Experimental results

Task: give the experimental result for Cu2O (cuprite, 298 K).
Answer: standard entropy 22.4 cal/(mol K)

Task: give the experimental result for Li (Im-3m, bcc).
Answer: standard entropy 6.75 cal/(mol K)

Q: What standard entropy has been measured for K2CO3 (298 K)?
A: 37.4 cal/(mol K).

Task: give the experimental result for NaH2PO4 (298.15 K).
Answer: standard entropy 30.47 cal/(mol K)

Q: What standard entropy has been measured for Ti3O5 (298 K)?
A: 30.9 cal/(mol K).

Task: give the experimental result for B4C (298 K).
Answer: standard entropy 6.5 cal/(mol K)

Q: What standard entropy has been measured for TiO2 (P42/mnm, rutile, 298 K)?
A: 12.4 cal/(mol K).

Q: What standard entropy has been measured for NiMoO4 (298 K)?
A: 29.5 cal/(mol K).

Task: give the experimental result for CoO (298 K).
Answer: standard entropy 12.7 cal/(mol K)

Task: give the experimental result for ZrBr2 (298 K).
Answer: standard entropy 27.7 cal/(mol K)

Q: What standard entropy has been measured for AlN (298.15 K)?
A: 4.804 cal/(mol K).

Task: give the experimental result for Au (298.15 K).
Answer: standard entropy 11.33 cal/(mol K)